Measured properties

Measurements on Na2HPO4(H2O)12 yield a melting point of 309 K.
Measurements on TiBr4 yield a melting point of 312 K.
Measurements on Mg24Er5 yield a melting point of 893 K.
Measurements on Eu (bcc) yield a melting point of 1100 K.
Measurements on Zr5Si4 (β) yield a melting point of 2520 K.
By experiment, one obtains for SiO2 (β quartz) a melting point of 1820 K.
By experiment, one obtains for NH4NO3 (I) a melting point of 442 K.
Measurements on CeO2 (reported values vary widely) yield a melting point of 2610 K.
Measurements on TiO2 yield a melting point of 2130 K.
Measurements on LiH (approximate) yield a melting point of 960 K.
By experiment, one obtains for ZnNa2P2O7 a melting point of 1050 K.
Measurements on BaZrO3 (perovskite) yield a melting point of 2960 K.